Measured properties

V2O3 (R-3c, 298 K) was studied experimentally, and its formation enthalpy equals -1210 kJ/mol.
As measured, SiO2 (alpha, 298 K) is found to have a formation enthalpy of -911 kJ/mol.
As measured, SrSO4 (298 K) is found to have a formation enthalpy of -1430 kJ/mol.
Tl2O (298 K) was studied experimentally, and its formation enthalpy equals -178 kJ/mol.
As measured, MgCr2O4 (298 K) is found to have a formation enthalpy of -1780 kJ/mol.
FeBr3 (298 K) was studied experimentally, and its formation enthalpy equals -268 kJ/mol.
NaH (Fm-3m, rock salt) was studied experimentally, and its formation enthalpy equals -56 kJ/mol.
As measured, Ta2Si (tetragonal) is found to have a formation enthalpy of -126 kJ/mol.
As measured, Fe2P (298 K) is found to have a formation enthalpy of -160 kJ/mol.
MgBr2(NH3)2 was studied experimentally, and its formation enthalpy equals -790 kJ/mol.
Sm2O3 (298 K) was studied experimentally, and its formation enthalpy equals -1830 kJ/mol.
As measured, C (diamond, from graphite, 298 K) is found to have a formation enthalpy of 2 kJ/mol.
Ca3SiO5 (298 K) was studied experimentally, and its formation enthalpy equals -2930 kJ/mol.
As measured, Na2B4O7(H2O)10 (borax, 298 K) is found to have a formation enthalpy of -6290 kJ/mol.
NiS2 (from rhombic sulfur, 298 K) was studied experimentally, and its formation enthalpy equals -140 kJ/mol.
MgOMgCl2(H2O)16 (298 K) was studied experimentally, and its formation enthalpy equals -6030 kJ/mol.
K2SO3 (298 K) was studied experimentally, and its formation enthalpy equals -1130 kJ/mol.
As measured, CrSi2 (298 K) is found to have a formation enthalpy of -84 kJ/mol.
As measured, ZrCl3 (BiI3 type) is found to have a formation enthalpy of -720 kJ/mol.
TaC0.838 (298 K) was studied experimentally, and its formation enthalpy equals -131 kJ/mol.
As measured, Ni3Sn2 (298 K) is found to have a formation enthalpy of -156 kJ/mol.
Na2SO4 (orthorhombic, 298 K) was studied experimentally, and its formation enthalpy equals -1390 kJ/mol.
As measured, HgO (red, orthorhombic, 298 K) is found to have a formation enthalpy of -91 kJ/mol.
As measured, LiH (298.15 K) is found to have a formation enthalpy of -90 kJ/mol.
As measured, PbS (298 K) is found to have a formation enthalpy of -94 kJ/mol.
NaI(H2O)2 (triclinic, 298 K) was studied experimentally, and its formation enthalpy equals -886 kJ/mol.
ThOI2 (298 K) was studied experimentally, and its formation enthalpy equals -990 kJ/mol.
K2O was studied experimentally, and its formation enthalpy equals -344 kJ/mol.
NaOH(H2O) (298 K) was studied experimentally, and its formation enthalpy equals -735 kJ/mol.
As measured, BeO (α, 298 K) is found to have a formation enthalpy of -599 kJ/mol.
As measured, AgBr (bromargyrite, 298 K) is found to have a formation enthalpy of -100 kJ/mol.
As measured, Na2Se is found to have a formation enthalpy of -343 kJ/mol.